Reported measurements

composition	Curie-Weiss temperature (experimental) [K]
YbPt (uncertainty 10 K)	0
ErNiAl	6